- Cu(UO2)2(PO4)2(H2O)8 (metatorbernite): density (measured) 3.7 g/cm³
- CaMgAl(PO4)2(OH)(H2O)4 (Pbca, overite, calculated from X-ray cell): density (measured) 2.51 g/cm³
- Ti0.596Nb0.404 (annealed 65 h at 1700 C): density (measured) 6.189 g/cm³
- K2HgSnSe4 (tetragonal, X-ray density, 203 K): density (measured) 5.237 g/cm³
- Ca(UO2)2(AsO4)2(H2O)8 (P4/nmm, meta-uranospinite, calculated from cell): density (measured) 3.65 g/cm³
- Na2SO4(H2O)10 (mirabilite, specific gravity): density (measured) 1.46 g/cm³
- CsGaGeSnSe6 (calculated from X-ray cell): density (measured) 4.864 g/cm³
- Mo (given as relative density, 293 K): density (measured) 10.2 g/cm³
- C (293 K): density (measured) 2.26 g/cm³
- NaCaNb2O6F (Fd-3m, pyrochlore): density (measured) 4.29 g/cm³
- CaTiSiO5 (P21/c, titanite, natural crystal, minor Nb and W; P21/a setting): density (measured) 3.55 g/cm³
- KBr (1003 K): density (measured) 2.45 g/cm³
- PdO2 (P42/mnm, powder, rutile): density (measured) 7.44 g/cm³
- BaNa2Al4Si4O16 (Ibam, banalsite, measured specific gravity, natural mineral): density (measured) 3.065 g/cm³
- (Lu0.912Y0.088)2SiO5 (C2/c, Ce-doped, from X-rays, 298 K): density (measured) 7.173 g/cm³
- LiAlSi2O6 (spodumene, printed as specific gravity): density (measured) 3.15 g/cm³
- Bi12GeO20 (cubic): density (measured) 9.2 g/cm³
- CuFe2O4 (Fd-3m, cubic spinel, 298 K): density (measured) 5.42 g/cm³
- PbF2: density (measured) 8.4 g/cm³
- CaSiO3 (wollastonite, triclinic): density (measured) 2.915 g/cm³
- KAgF4 (I4/mcm, powder, KBrF4 type, X-ray density): density (measured) 3.81 g/cm³
- CuPb4(SO4)2(OH)6 (chenite): density (measured) 5.98 g/cm³
- FeAl2O4 (spinel): density (measured) 4.35 g/cm³
- CuS (P63/mmc, covellite, natural, 0.25% Fe): density (measured) 4.668 g/cm³
- Si (Fd-3m, diamond, solid at the melting point, 1693 K): density (measured) 2.3 g/cm³
- S4N4H4 (Pnma): density (measured) 1.89 g/cm³
- Pb0.503Si0.497O1.497 (amorphous, quenched PbO-SiO2 glass): density (measured) 6.004 g/cm³
- Yb (298 K): density (measured) 6.973 g/cm³
- LiAlO2 (γ-NaAlO2 type): density (measured) 2.56 g/cm³
- KAlSi3O8 (orthoclase, from specific gravity): density (measured) 2.6 g/cm³
- LuI3 (R-3): density (measured) 5.68 g/cm³
- Au (fcc): density (measured) 19.28 g/cm³